VN0.71 (300 K) by measurement -> resistivity 127 μΩ cm